Laboratory data

- Cu (oxygen-free copper TU1): density (lab-measured) 8.9 g/cm³
- Bi (rounded value, 298 K): density (lab-measured) 9.8 g/cm³